## Co (100 K)
Measured results
thermal conductivity: 165 W/(m K)